Reported measurements

Cu3TaSe4 (P-43m, sulvanite) | lab-measured | band gap 2.35 eV
GaN (F-43m, zincblende, extrapolated to 0 K, 0 K) | lab-measured | band gap 3.28 eV
InSe (indirect, 298 K) | lab-measured | band gap 1.23 eV
CdTe (film, approximate, polycrystalline p-type layer) | lab-measured | band gap 1.5 eV
CdIn2Se4 (α, indirect, unpolarized, absorption, 300 K) | lab-measured | band gap 1.51 eV
Cu2ZnGeSe4 (tetragonal) | lab-measured | band gap 1.63 eV
Si (indirect, crystalline) | lab-measured | band gap 1.1 eV
LiNbO3 (congruent crystal) | lab-measured | band gap 3.72 eV
CuInTe2 (direct, 298 K) | lab-measured | band gap 1.06 eV
Si (amorphous, solar-cell a-Si, 298 K) | lab-measured | band gap 1.7 eV
CsF (Fm-3m, rocksalt) | lab-measured | band gap 9.9 eV
SiC (4H, p-type) | lab-measured | band gap 3.28 eV